Laboratory data

AgBr (table mostly at 300 K) by measurement -> static permittivity 13
MgAl2O4 (Fd-3m, ceramic, spinel, microwave frequency) by measurement -> static permittivity 8.8
Ba0.3Sr0.7Ti0.5Ga0.25Ta0.25O3 (ceramic, cubic perovskite solid solution, at 4.68 GHz) by measurement -> static permittivity 80
PbZr0.3664Ti0.400Nb0.0764Ni0.0979W0.0597O3 (ceramic, perovskite, poled, constant stress, along poling axis) by measurement -> static permittivity 3010
Ba0.4Sr0.6TiO3 (film, at 1 MHz, annealed film on MgO, 300 K) by measurement -> static permittivity 2290
Na2S by measurement -> static permittivity 5
Sm2BaCu0.25Zn0.75O5 (at microwave frequency) by measurement -> static permittivity 17
Al2O3 (alumina substrate, RF/microwave) by measurement -> static permittivity 9.7
PbMn0.02Nb0.04Zr0.4512Ti0.4888O3 (film, constant strain, single-crystal film on MgO, along c) by measurement -> static permittivity 100
Al2O3 (ceramic, at 2460 MHz, 99.5% alumina, density 3.82 g/cm3, 1251 K) by measurement -> static permittivity 10
SiO2 (amorphous, fused quartz, low frequency) by measurement -> static permittivity 3.8
Al2O3 (film, electrolytic capacitor dielectric) by measurement -> static permittivity 8.4
HIO3 (at 1 kHz) by measurement -> static permittivity 7.5
CuO (at 100 MHz, 288 K) by measurement -> static permittivity 18
Ba0.995La0.005TiO3 (ceramic, 0.5 mol% La-doped BaTiO3, liquid-phase doping, 298 K) by measurement -> static permittivity 8000
InSb (ZnS structure, 4 K) by measurement -> static permittivity 18